Measured properties

composition & method & melting point [K] \\
\hline
Pb & experiment & 599.1 \\
H2 (solid, parahydrogen, at triple point) & experiment & 13.803 \\
BeO & experiment & 2725 \\
Kr (fcc) & experiment & 115.8 \\
BeO & experiment & 2790 \\
Be (metal fibre) & experiment & 1553 \\
BrF5 (solid) & experiment & 212.65 \\
W (commercially pure) & experiment & 3672 \\